According to lab measurements, TlCl (cubic) has a bulk modulus of 23.56 GPa.
According to lab measurements, Fe3O4 (Fd-3m, magnetite, inverse spinel, isothermal, equation of state) has a bulk modulus of 180 GPa.
In the laboratory, Ni shows a bulk modulus of 187 GPa.
According to lab measurements, IBi2Sr2CaCu2O8 (iodine-intercalated Bi2212) has a bulk modulus of 41.4 GPa.
According to lab measurements, SiO2 (α-quartz) has a bulk modulus of 39 GPa.
According to lab measurements, CsI (isothermal, 298 K) has a bulk modulus of 11.56 GPa.
According to lab measurements, NaI (from measured single-crystal elastic constants, 240 K) has a bulk modulus of 16.6 GPa.
In the laboratory, V3Si (adiabatic, 298 K) shows a bulk modulus of 176.37 GPa.
In the laboratory, Ti2SnC (MAX phase) shows a bulk modulus of 152 GPa.
According to lab measurements, Ti0.728Nb0.2286Zr0.0209Ta0.0069O0.0156 (Im-3m, β (bcc), composition converted from wt%) has a bulk modulus of 101.7 GPa.
According to lab measurements, SiC has a bulk modulus of 236 GPa.
In the laboratory, Be (Reuss value from measured single-crystal elastic constants, 100 K) shows a bulk modulus of 115.4 GPa.